Experimental results

Q: What reflectance has been measured for CaTiSiO5 (at 625 nm, titanite, mean, unpolarised light, polished section)?
A: 10 %.

Task: give the experimental result for LiF (at 13000 nm, polished surface).
Answer: reflectance 3 %

Task: give the experimental result for Mo (at 193 nm).
Answer: reflectance 64 %

Task: give the experimental result for Fe (at 590 nm, mean reflectance).
Answer: reflectance 59 %

Q: What reflectance has been measured for Na (at 665 nm, computed from measured optical constants)?
A: 98 %.

Task: give the experimental result for Cr (at 460 nm).
Answer: reflectance 60 %

Task: give the experimental result for Pt7Cu (Fm-3m, at 589 nm, kitagohaite, Ca7Ge type).
Answer: reflectance 68 %

Task: give the experimental result for Rh (film, at 400 nm, normal incidence, mirror coating).
Answer: reflectance 77 %

Task: give the experimental result for Al (at 1000 nm, polished surface).
Answer: reflectance 93 %

Q: What reflectance has been measured for CuS (P63/mmc, at 700 nm, covellite, minimum)?
A: 22 %.

Q: What reflectance has been measured for AuAgTe4 (P2/c, at 650 nm, sylvanite, in air, maximum reflectance Rg, greatest principal value)?
A: 57 %.

Task: give the experimental result for Pb14As6S23 (at 624 nm, jordanite, natural mineral, greatest principal value).
Answer: reflectance 38 %

Task: give the experimental result for Sb (at 650 nm, polished surface, 293 K).
Answer: reflectance 66 %

Task: give the experimental result for Cu (at 10600 nm).
Answer: reflectance 99 %

Q: What reflectance has been measured for Cu7Te5 (at 640 nm, rickardite, R1 polarisation)?
A: 39 %.

Q: What reflectance has been measured for K3Fe10S14 (I4/mmm, at 400 nm, bartonite, R2 polarisation, natural mineral)?
A: 18 %.

Task: give the experimental result for TiO2 (rutile, white light, mean value, natural mineral).
Answer: reflectance 20 %

Q: What reflectance has been measured for WC (at 470 nm)?
A: 46 %.

Task: give the experimental result for Pt (film, at 400 nm, freshly evaporated mirror coating).
Answer: reflectance 66 %

Q: What reflectance has been measured for Ni (film, at 301 nm)?
A: 42 %.

Q: What reflectance has been measured for Cu (at 650 nm, native copper)?
A: 95 %.

Q: What reflectance has been measured for Ni3S4 (at 650 nm, polydymite)?
A: 52 %.

Q: What reflectance has been measured for Pt (at 600 nm, native platinum mineral, mean of measurements)?
A: 66 %.

Task: give the experimental result for Rh (film, at 600 nm, freshly evaporated opaque film).
Answer: reflectance 80 %

Q: What reflectance has been measured for NiAs (at 640 nm, nickeline, R2, polarised maximum)?
A: 61 %.

Q: What reflectance has been measured for PbTe (altaite, polished mineral)?
A: 65 %.

Q: What reflectance has been measured for PtCu (at 480 nm, rhombohedral mineral, R2 of anisotropic section)?
A: 57 %.

Q: What reflectance has been measured for Pt (at 1060 nm)?
A: 75 %.

Task: give the experimental result for Pb4FeSb6S14 (at 472 nm, jamesonite, along c).
Answer: reflectance 40 %

Q: What reflectance has been measured for Cu (at 950 nm)?
A: 99 %.

Q: What reflectance has been measured for Ag3SbS3 (pyrargyrite, green light, mean over orientations)?
A: 32 %.

Task: give the experimental result for Pb4FeSb6S14 (at 600 nm, jamesonite, mean over grains, unpolarised, in air).
Answer: reflectance 34 %